- Cr2N (film, ion-plated hard coating): Vickers hardness (measured) 3200 kgf/mm²
- SiO2 (load 0.05 kgf): Vickers hardness (measured) 1100 kgf/mm²
- Fe35Cr13Ni3Ti7 (I-43m, α-Mn type, layer in diffusion bond): Vickers hardness (measured) 910 kgf/mm²
- SiC (ceramic, HV1, pressureless sintered): Vickers hardness (measured) 2600 kgf/mm²
- Cu (film, electrodeposited coating, typical value): Vickers hardness (measured) 190 kgf/mm²
- Co25Ni25Fe25Al7.5Cu17.5 (polycrystal, bulk nanocrystalline, mechanically alloyed and spark plasma sintered): Vickers hardness (measured) 454 kgf/mm²
- Cu2S (chalcocite, mean of range 58-98, natural mineral): Vickers hardness (measured) 74 kgf/mm²
- Co (polycrystal, cast, 99.65% Co, 294 K): Vickers hardness (measured) 126 kgf/mm²